{"formula": "BaMnO3 (hexagonal)", "source": "measured", "unit cell": "a = 5.699 Å, c = 4.815 Å"}
{"formula": "Cs2(UO2)2(SO4)3 (P-421m)", "source": "measured", "unit cell": "a = 9.62 Å, c = 8.13 Å"}
{"formula": "MnCl2 (R-3m, scacchite, 298 K)", "source": "measured", "unit cell": "a = 3.711 Å, c = 17.59 Å"}
{"formula": "LaFeO3 (perovskite, pseudo-cubic cell parameter)", "source": "measured", "unit cell": "a = 3.931 Å"}
{"formula": "YCr3S6 (orthorhombic)", "source": "measured", "unit cell": "a = 12.8 Å"}
{"formula": "BC2N (hexagonal)", "source": "measured", "unit cell": "a = 2.47 Å"}
{"formula": "Fe0.841Cr0.159 (powder, bcc, nanocrystalline, ball-milled 24 h, composition converted from wt%)", "source": "measured", "unit cell": "a = 2.874 Å"}
{"formula": "Ca2Al(OH)7(H2O)3 (hydrocalumite)", "source": "measured", "unit cell": "a = 9.6 Å, b = 11.4 Å, c = 16.84 Å"}
{"formula": "La2S3 (I-43d, D7_3)", "source": "measured", "unit cell": "a = 8.692 Å"}
{"formula": "YNi2.67Sn5.44 (Im-3, GdNi2.67Sn5.44 type)", "source": "measured", "unit cell": "a = 11.837 Å"}
{"formula": "CsPbBr3 (perovskite, cubic or pseudocubic perovskite cell)", "source": "measured", "unit cell": "a = 5.874 Å"}
{"formula": "SiO2 (P3121, α-quartz)", "source": "measured", "unit cell": "a = 4.912 Å, c = 5.403 Å"}
{"formula": "K3UF6 (Fm-3m, cubic)", "source": "measured", "unit cell": "a = 9.2 Å"}
{"formula": "MnNi2Sb (Fm-3m, Cu2AlMn type (L21))", "source": "measured", "unit cell": "a = 6.013 Å"}
{"formula": "FeS2 (pyrite)", "source": "measured", "unit cell": "a = 5.4 Å"}
{"formula": "Ca5Sb3", "source": "measured", "unit cell": "a = 12.502 Å, b = 9.512 Å, c = 8.287 Å"}
{"formula": "Be3.51Au", "source": "measured", "unit cell": "a = 6.237 Å"}
{"formula": "B (P42/nnm, tetragonal, 50 atoms per cell, 298 K)", "source": "measured", "unit cell": "a = 8.8 Å, c = 5.05 Å"}
{"formula": "TiO2 (brookite)", "source": "measured", "unit cell": "a = 9.182 Å, b = 5.456 Å, c = 5.143 Å"}
{"formula": "Cu5Si (P4132, γ, β-Mn type)", "source": "measured", "unit cell": "a = 6.222 Å"}
{"formula": "(NH4)2KWO3F3 (Fm-3m, cubic Fm-3m)", "source": "measured", "unit cell": "a = 8.958 Å"}
{"formula": "RhF3 (R-3c, VF3 type)", "source": "measured", "unit cell": "a = 4.874 Å, c = 13.579 Å"}
{"formula": "Mg2Pb (Fm-3m, anti-fluorite, 298 K)", "source": "measured", "unit cell": "a = 6.81 Å"}
{"formula": "SrBi2Ta1.85W0.15O9 (ceramic, sintered at 1100 C)", "source": "measured", "unit cell": "a = 5.508 Å, b = 5.498 Å, c = 25.035 Å"}
{"formula": "CrB (CrB type)", "source": "measured", "unit cell": "a = 2.969 Å, b = 7.858 Å, c = 2.932 Å"}
{"formula": "Ba0.8Sr1.2K0.4Na0.6Nb5O15 (ceramic, tetragonal tungsten bronze)", "source": "measured", "unit cell": "a = 12.446 Å, c = 3.954 Å"}
{"formula": "Mg0.964Sc0.036F2.036 (P42/mnm, rutile)", "source": "measured", "unit cell": "a = 4.602 Å, c = 3.057 Å"}
{"formula": "Th2N3 (P-3m1, La2O3 type)", "source": "measured", "unit cell": "a = 3.883 Å, c = 6.187 Å"}
{"formula": "YBa2Cu3O7 (film, bottom layer, PLD on SrTiO3 at 802 C, cation disorder)", "source": "measured", "unit cell": "c = 11.708 Å"}
{"formula": "CuFe6(PO4)4(OH)8(H2O)4 (chalcosiderite)", "source": "measured", "unit cell": "a = 7.66 Å, b = 10.18 Å, c = 7.88 Å"}
{"formula": "TaC (fcc, pyrolytic deposit)", "source": "measured", "unit cell": "a = 4.43 Å"}
{"formula": "Cu2BaGeSe4 (trigonal)", "source": "measured", "unit cell": "a = 6.501 Å"}